Np has no gap: it is a metal.

NiPS3 has a 1.6 eV gap.